Reported measurements

[experimental] Fe (Im-3m, bcc, 298 K): standard entropy = 27.15 J/(mol K)
[experimental] FeCl3 (298 K): standard entropy = 148 J/(mol K)
[experimental] MnTiO3 (pyrophanite, 298 K): standard entropy = 105.5 J/(mol K)
[experimental] TeI (α, 298.15 K): standard entropy = 101.6 J/(mol K)
[experimental] CaF2 (298 K): standard entropy = 66.87 J/(mol K)
[experimental] Ti (298 K): standard entropy = 30.31 J/(mol K)
[experimental] Nd (298 K): standard entropy = 71.6 J/(mol K)
[experimental] SbBr3 (orthorhombic): standard entropy = 207 J/(mol K)
[experimental] GeTe (298 K): standard entropy = 89.956 J/(mol K)
[experimental] EuBr3 (Cmcm, orthorhombic, 298.15 K): standard entropy = 182.8 J/(mol K)
[experimental] K2CO3 (298 K): standard entropy = 155.44 J/(mol K)
[experimental] Ca3N2 (298 K): standard entropy = 105 J/(mol K)